Experimental results

## Pb (sublimation energy)
Experimental results
cohesive energy: 2.04 eV per atom

## Ge (sublimation energy)
Experimental results
cohesive energy: 3.98 eV per atom

## Rb (heat of sublimation at 298 K, 298 K)
Experimental results
cohesive energy: 0.86 eV per atom

## Sc (P63/mmc, hcp)
Experimental results
cohesive energy: 3.9 eV per atom

## Cu
Experimental results
cohesive energy: 3.54 eV per atom

## B (0 K)
Experimental results
cohesive energy: 5.81 eV per atom

## Rb (0 K)
Experimental results
cohesive energy: 0.86 eV per atom

## Bi2S3
Experimental results
cohesive energy: 2.89 eV per atom

## Kr (solid, 0 K)
Experimental results
cohesive energy: 0.109 eV per atom

## I (atomisation enthalpy from standard state)
Experimental results
cohesive energy: 1.11 eV per atom

## Ge (Fd-3m, diamond)
Experimental results
cohesive energy: 3.86 eV per atom

## I (standard enthalpy of atomisation)
Experimental results
cohesive energy: 1.114 eV per atom

## Cd (latent heat of sublimation, 573 K)
Experimental results
cohesive energy: 1.2 eV per atom

## ZrC (Fm-3m, NaCl type)
Experimental results
cohesive energy: 7.93 eV per atom

## Ta
Experimental results
cohesive energy: 8.09 eV per atom

## Co
Experimental results
cohesive energy: 4.46 eV per atom

## W (sublimation enthalpy)
Experimental results
cohesive energy: 8.8 eV per atom

## HfN (Fm-3m, NaCl type)
Experimental results
cohesive energy: 8.03 eV per atom

## Ga (heat of atomization)
Experimental results
cohesive energy: 2.82 eV per atom

## TiO1.01 (monoclinic, 0 K)
Experimental results
cohesive energy: 6.4388 eV per atom

## Cu2S
Experimental results
cohesive energy: 3.55 eV per atom

## CdSe
Experimental results
cohesive energy: 2.46 eV per atom

## Mn (sublimation energy)
Experimental results
cohesive energy: 2.98 eV per atom

## B (heat of sublimation)
Experimental results
cohesive energy: 5.73 eV per atom